Laboratory data

GdAl1.55Ni0.45 was studied experimentally, and its Curie temperature equals 68 K.

As measured, HoTiO3 (Pnma) is found to have a Curie temperature of 56 K.

MnSe (β, 2D thin layers) was studied experimentally, and its Curie temperature equals 42.3 K.

Gd2Co7B3 (P6/mmm) was studied experimentally, and its Curie temperature equals 347 K.

Fe4(Fe(CN)6)3(H2O)15 (Prussian blue) was studied experimentally, and its Curie temperature equals 5.6 K.

As measured, Ni0.95V0.05 is found to have a Curie temperature of 385 K.

Fe4(Fe(CN)6)3 (Prussian blue, bulk) was studied experimentally, and its Curie temperature equals 5.5 K.

Ni (approximate value) was studied experimentally, and its Curie temperature equals 631 K.

As measured, Fe2Sc (P63/mmc, MgZn2 type, homogenised and quenched, 33.3 at.% Sc) is found to have a Curie temperature of 542 K.

As measured, La0.65Ca0.3K0.05MnO3 (Pnma, polycrystal, orthorhombic perovskite, in 50 mT) is found to have a Curie temperature of 285 K.

As measured, SmMn2Ge2 (antiferromagnetic between 106.5 and 153 K) is found to have a Curie temperature of 341 K.

(Fe0.25Ni0.75)75P16B6Al3 (amorphous) was studied experimentally, and its Curie temperature equals 200 K.